Values from experiment

Researchers measured Ti (commercially pure, as cast, 298 K) and found that its thermal conductivity is 17 W/(m K). When Fe (200 K) is measured, the thermal conductivity is 94 W/(m K). When Hg (solid, 194 K) is measured, the thermal conductivity is 34 W/(m K). Researchers measured NaCl (230 K) and found that its thermal conductivity is 8.6 W/(m K). When Ta (293 K) is measured, the thermal conductivity is 54 W/(m K). When Ti2AlN (lattice part, RRR 8.5, 298 K) is measured, the thermal conductivity is 31 W/(m K). Researchers measured Cu2Ge0.667Sn0.333Se3 (as synthesised, not annealed) and found that its thermal conductivity is 3 W/(m K). Researchers measured Ta (solid at the melting point, 3290 K) and found that its thermal conductivity is 70 W/(m K). When (ZnO)5(In0.97Y0.03)2O3 (ceramic, 1060 K) is measured, the thermal conductivity is 3.6 W/(m K). Researchers measured Cu (573 K) and found that its thermal conductivity is 381 W/(m K). Researchers measured TlCl (cubic, 300 K) and found that its thermal conductivity is 0.74 W/(m K). When Ag (solid at the melting point) is measured, the thermal conductivity is 362 W/(m K). When Er2Zr2O7 (Fm-3m, ceramic, fluorite, corrected for 2-5% porosity, 473 K) is measured, the thermal conductivity is 1.4 W/(m K). When Bi (along c, 300 K) is measured, the thermal conductivity is 6 W/(m K). When Ag (99.9% pure, 293 K) is measured, the thermal conductivity is 402 W/(m K). When Fe (473 K) is measured, the thermal conductivity is 62 W/(m K). When CaCl2(H2O)6 (solid phase) is measured, the thermal conductivity is 1.1 W/(m K). Researchers measured Li (293 K) and found that its thermal conductivity is 77 W/(m K). When Bi2S3 (polycrystal, 4.8e+19 carriers per cm³, lattice part, doped with 1.5 mol% PbBr2, contains nanoprecipitates, 298 K) is measured, the thermal conductivity is 0.73 W/(m K). When BN (polycrystal, hexagonal, pyrolytic (CVD), textured, along c, 573 K) is measured, the thermal conductivity is 1.7 W/(m K). Researchers measured Mg2SiO4 (forsterite) and found that its thermal conductivity is 5.6 W/(m K). Researchers measured SiC (ceramic, sintered, bulk density 3.10 g/cm3) and found that its thermal conductivity is 110 W/(m K). Researchers measured SiO2 (amorphous, silica glass, clear silica glass, near room temperature) and found that its thermal conductivity is 1.4 W/(m K). Researchers measured AlN (ceramic, sintered at 5 GPa, 1700 C, 50 min; contains grain-boundary phase; density 3.295 g/cm3) and found that its thermal conductivity is 77 W/(m K).